Reported measurements

By experiment, one obtains for Ta (Debye fit to heat capacity where Cv is about half the Dulong-Petit value, calorimetric) a Debye temperature of 225 K.

By experiment, one obtains for Ge (calorimetric, 100 K) a Debye temperature of 367 K.

By experiment, one obtains for MoS2 (for T near half the Debye temperature, calorimetric) a Debye temperature of 290 K.

Measurements on Na (limit T to 0 K, calorimetric) yield a Debye temperature of 156 K.